{"formula": "Al9Co2 (monoclinic Al9Co2)", "source": "lab-measured", "monoclinic angle β [°]": 94}
{"formula": "K2In2Sb3 (monoclinic)", "source": "lab-measured", "monoclinic angle β [°]": 90}
{"formula": "Na2HAsO4(H2O)7 (P21/n setting with c > a)", "source": "lab-measured", "monoclinic angle β [°]": 96}
{"formula": "HfS3 (ZrSe3 type)", "source": "lab-measured", "monoclinic angle β [°]": 98}
{"formula": "ReF4OSbF5", "source": "lab-measured", "monoclinic angle β [°]": 99}
{"formula": "Pb25.7Sn8.3Mn3.4Sb6.4S56.2 (ramosite, pseudo-tetragonal subcell, monoclinic)", "source": "lab-measured", "monoclinic angle β [°]": 99}
{"formula": "Rb2As8S13(H2O)", "source": "lab-measured", "monoclinic angle β [°]": 99}
{"formula": "AgPbSbS3 (freieslebenite)", "source": "lab-measured", "monoclinic angle β [°]": 92}
{"formula": "InSn2Bi3Se8 (monoclinic)", "source": "lab-measured", "monoclinic angle β [°]": 116}
{"formula": "(NH4)3P3O9", "source": "lab-measured", "monoclinic angle β [°]": 102}
{"formula": "Fe7Si8O22(OH)2 (grunerite, 298 K)", "source": "lab-measured", "monoclinic angle β [°]": 102}
{"formula": "Na4SnBe2(Si3O9)2(H2O)2 (sorensenite)", "source": "lab-measured", "monoclinic angle β [°]": 117}
{"formula": "CuPb(SO4)(OH)2 (linarite)", "source": "lab-measured", "monoclinic angle β [°]": 103}
{"formula": "MoOF4", "source": "lab-measured", "monoclinic angle β [°]": 92}
{"formula": "Th(ReO4)4(H2O)4 (powder, modification formed by hydrating anhydrous Th(ReO4)4)", "source": "lab-measured", "monoclinic angle β [°]": 96}
{"formula": "S4N3NO3", "source": "lab-measured", "monoclinic angle β [°]": 108}
{"formula": "O2Mn2F9 (123 K)", "source": "lab-measured", "monoclinic angle β [°]": 102}
{"formula": "Ca3UO6", "source": "lab-measured", "monoclinic angle β [°]": 91}
{"formula": "La2LiSbO6 (powder, monoclinic perovskite)", "source": "lab-measured", "monoclinic angle β [°]": 90}
{"formula": "Nd3Fe24.5Cr4.5 (Nd3(Fe,Ti)29 type)", "source": "lab-measured", "monoclinic angle β [°]": 97}
{"formula": "Er3F(Si3O10) (fluorthalenite type)", "source": "lab-measured", "monoclinic angle β [°]": 97}
{"formula": "CeK(PO3)4 (type III)", "source": "lab-measured", "monoclinic angle β [°]": 92}
{"formula": "La2GaN3 (167 K)", "source": "lab-measured", "monoclinic angle β [°]": 94}
{"formula": "Rb4Ge4S10 (monoclinic)", "source": "lab-measured", "monoclinic angle β [°]": 106}
{"formula": "Bi2NiMnO6 (ceramic, monoclinic double perovskite, 298 K)", "source": "lab-measured", "monoclinic angle β [°]": 108}
{"formula": "K3BP2", "source": "lab-measured", "monoclinic angle β [°]": 111}
{"formula": "Na2Mg3Fe2Si8O22(OH)2 (magnesioriebeckite)", "source": "lab-measured", "monoclinic angle β [°]": 104}
{"formula": "Na2CaZrSi2O7F2 (burpalite)", "source": "lab-measured", "monoclinic angle β [°]": 90}
{"formula": "CoK2(PO3)4", "source": "lab-measured", "monoclinic angle β [°]": 103}
{"formula": "Na2GeS3 (monoclinic)", "source": "lab-measured", "monoclinic angle β [°]": 115}
{"formula": "Na2Ca4Al10Si26O72(H2O)28 (stilbite)", "source": "lab-measured", "monoclinic angle β [°]": 128}
{"formula": "K2CrOH(CrO4)2", "source": "lab-measured", "monoclinic angle β [°]": 114}